{"formula": "Ba2MgWO6 (ordered perovskite, nu1 mode of WO6 octahedron)", "source": "measured", "highest zone-centre phonon [cm⁻¹]": 817}